Values from experiment

## Gd3Ga5O12 (Nd-doped laser crystal)
Measured results
melting point: 1750 °C

## SiC (P63mc, α (wurtzite))
Measured results
melting point: 2830 °C

## Te (α)
Measured results
melting point: 452 °C

## Na2SO4(H2O)10 (incongruent)
Measured results
melting point: 32.4 °C

## YFeO3
Measured results
melting point: 1720 °C

## Yb2O3
Measured results
melting point: 2410 °C

## CrBe2
Measured results
melting point: 1840 °C

## ErCl3(H2O)6
Measured results
melting point: 153 °C

## Cs2MoO4
Measured results
melting point: 956.3 °C

## Sr (β)
Measured results
melting point: 768 °C

## Gd2SiO5 (P21/c, Ce-doped, congruent)
Measured results
melting point: 1950 °C

## K3Dy(SO4)3 (incongruent)
Measured results
melting point: 910 °C

## SF4 (triple point)
Measured results
melting point: -121 °C

## W2B5 (hexagonal)
Measured results
melting point: 2300 °C

## NaClO(H2O)7
Measured results
melting point: 19 °C

## Zn(ClO4)2(H2O)6 (hexagonal)
Measured results
melting point: 106 °C

## NiGe
Measured results
melting point: 860 °C

## Lu3Al5O12
Measured results
melting point: 2010 °C

## Tb
Measured results
melting point: 1336 °C

## ZrO2 (Fm-3m, cubic fluorite type)
Measured results
melting point: 2710 °C

## SiF2(NCO)2
Measured results
melting point: -75 °C

## TiO2 (P42/mnm, rutile, in air)
Measured results
melting point: 1830 °C

## CuGaTe2
Measured results
melting point: 870 °C

## ScI2
Measured results
melting point: 892 °C